Measured properties

- Zn (at 10000 nm, polished surface): reflectance (experimental) 98 %
- C (P63/mmc, at 600 nm, graphite, maximum): reflectance (experimental) 22 %
- CoAs2 (safflorite, green light, mean over orientations): reflectance (experimental) 58 %
- Sb2S2O (at 640 nm, kermesite, R1, minimum of bireflectance pair): reflectance (experimental) 24 %
- Gd (at 1200 nm, smooth surface, 298 K): reflectance (experimental) 71 %
- PbSb2S4 (at 470 nm, zinkenite, in air; composition reported between PbSb2S4 and Pb6Sb14S27, in the basal plane): reflectance (experimental) 39 %
- Zr (at 1500 nm, electron-beam melted, polished, rms roughness 0.19 um, 298 K): reflectance (experimental) 64 %
- CuAgSe (at 640 nm, eucairite, R2, polished section): reflectance (experimental) 35 %
- CuBiS2 (Pnma, at 640 nm, emplectite, R2, higher polarised reflectance): reflectance (experimental) 39 %
- Sb2S3 (at 546 nm, stibnite, along c): reflectance (experimental) 48 %
- C (P63/mmc, at 650 nm, graphite, in the basal plane): reflectance (experimental) 24 %
- Cu3AsS4 (at 600 nm, enargite, maximum): reflectance (experimental) 27 %
- SnO2 (P42/mnm, at 600 nm, cassiterite, minimum): reflectance (experimental) 11 %
- FeSbS (P21/c, at 640 nm, gudmundite, R1, lower of two polarisations, natural mineral): reflectance (experimental) 52 %
- CuFeS2 (I-42d, at 370 nm, chalcopyrite, mean, unpolarised light, natural ore grains): reflectance (experimental) 12 %
- Pd2As (P2/m, at 400 nm, palladoarsenide, R1, polished section): reflectance (experimental) 44 %
- Sn (film, at 133.3 nm, evaporated on glass, near-normal incidence, 298 K): reflectance (experimental) 37 %
- AgPb3MnSb5S12 (at 400 nm, uchucchacuaite, R1, lower of two polarisations): reflectance (experimental) 36 %
- NH4Cl (at 33000 nm, solid, residual-ray band): reflectance (experimental) 3.1 %
- Na0.3CrS2(H2O) (at 580 nm, schöllhornite, R2, higher value of bireflectant section): reflectance (experimental) 19 %
- Cu3AsS4 (Pmn21, enargite, red light, least principal value): reflectance (experimental) 22 %
- Hf (at 124 nm, along c): reflectance (experimental) 24 %
- CuFeS2 (chalcopyrite, white light (3050 K source), relative to pyrite 54.5%, mean over orientations, 298 K): reflectance (experimental) 44 %
- Fe (at 500 nm, polished): reflectance (experimental) 55 %
- Ag3Sb (Pmm2, at 580 nm, dyscrasite, R2, maximum for polarised light): reflectance (experimental) 63 %
- Rh (Fm-3m, at 550 nm, fcc): reflectance (experimental) 78 %
- PbO (massicot, rounded value): reflectance (experimental) 20 %
- Pd3HgTe3 (at 650 nm, temagamite, R2): reflectance (experimental) 58 %
- Pb5Sb4S11 (at 370 nm, boulangerite, mean over grains, unpolarised light, natural mineral): reflectance (experimental) 41 %
- CaTiSiO5 (at 370 nm, titanite, mean, unpolarised light, polished section): reflectance (experimental) 11 %
- GaP (at 413.3 nm): reflectance (experimental) 37 %
- Co (at 265 nm): reflectance (experimental) 42 %